Reported measurements

In the laboratory, P (white) shows a melting point of 317.4 K.